- KHo(SO4)2(H2O) (P21/c, at 488 nm, middle principal value, 298 K): refractive index (experimental) 1.579
- SiO2 (at 670.8 nm, quartz, in the basal plane): refractive index (experimental) 1.5415
- Au (at 800 nm): refractive index (experimental) 0.1532
- Mg2OHPO4(H2O)3 (at 589 nm, middle principal value): refractive index (experimental) 1.542
- SiO2 (amorphous, at 3333 nm, fused silica): refractive index (experimental) 1.42
- Ag2SO4: refractive index (experimental) 1.758
- CdS (at 589 nm, hexagonal, point group 6mm, in the basal plane): refractive index (experimental) 2.501
- Ge (in the infrared): refractive index (experimental) 4.003
- Rb2Cd(SO4)2(H2O)6 (at 434 nm, greatest principal value): refractive index (experimental) 1.5061
- Zn3AgInS5 (at 532 nm, along c, 298 K): refractive index (experimental) 2.5
- GaAs (at 2000 nm): refractive index (experimental) 3.341
- Na3AsS4(H2O)8 (at 589 nm, middle principal value): refractive index (experimental) 1.6802